Reported measurements

InAs (80 K) | measured | band gap 0.4 eV